Laboratory data

| compound | piezoelectric coefficient d33 [pC/N], experimental |
|---|---|
| K0.5Na0.5NbO3 (ceramic, hot pressed) | 160 |
| (K0.44Na0.52Li0.04)(Nb0.84Ta0.10Sb0.06)O3 (ceramic, textured ceramic) | 416 |